How wide is the band gap in RbSmGeSe₄? It's 2.2 eV.

CsCdSmSe₃ is a semiconductor whose band gap is 2.47 eV.